CaSiO3 (pseudowollastonite (α), 298 K) | measured | formation enthalpy -377.4 kcal/mol
Rb2CO3 | measured | formation enthalpy -270.2 kcal/mol
Na2B2O4 (298 K) | measured | formation enthalpy -471.8 kcal/mol
Na4SiO4 (298 K) | measured | formation enthalpy -503.5 kcal/mol
LaI3 (298 K) | measured | formation enthalpy -157 kcal/mol
FeSO4(H2O) (szomolnokite) | measured | formation enthalpy -297.3 kcal/mol
Cr2O3 (298 K) | measured | formation enthalpy -267.8 kcal/mol
Rb2SiO3 (298 K) | measured | formation enthalpy -366.38 kcal/mol